Nd2Co12P7 (P-6, polycrystal, Zr2Fe12P7 type, Nd sublattice, two-sublattice Curie-Weiss fit above 180 K, for Nd) | experimental | Curie-Weiss temperature -25 K
CeFe2Al10 (Cmcm, polycrystal, YbFe2Al10 type, modified Curie-Weiss fit above 100 K) | experimental | Curie-Weiss temperature -377 K